Measured properties

As measured, Ta (bcc) is found to have a melting point of 2985 °C. As measured, Pt (approximate) is found to have a melting point of 1773 °C. As measured, Mg(NO3)2(H2O)6 (nitromagnesite, monoclinic, melts in its own water of crystallisation) is found to have a melting point of 90 °C. As measured, Zn (thermodynamic scale) is found to have a melting point of 419.4 °C. As measured, Fe7W6 (mu, incongruent, peritectic) is found to have a melting point of 1637 °C. TaB2 was studied experimentally, and its melting point equals 3200 °C. Si4H10 was studied experimentally, and its melting point equals -89.9 °C. As measured, CaBi2B2O7 (incongruent) is found to have a melting point of 783 °C.